composition, source, reflectance [%]
"MnS (Fm-3m, at 625 nm, alabandite, natural mineral, mean of measurements, in air)", measured, 22
"MgO (Fm-3m, at 10000 nm, periclase, polished surface)", measured, 1